Laboratory data

formula, source, saturation moment per atom [μB]
"MgAl0.3Fe1.7O4 (Fd-3m, spinel, furnace cooled, 110 K)", measured, 0.116
"Ti0.987Co0.013O2 (I41/amd, film, anatase, per Co atom, oxygen-deficient, sputtered film, 300 K)", measured, 0.0108
"Fe5Si3 (P63/mcm, D8_8 (Mn5Si3 type), 0 K)", measured, 0.606
La0.7Sr0.3MnO3 (rhombohedral perovskite), measured, 0.72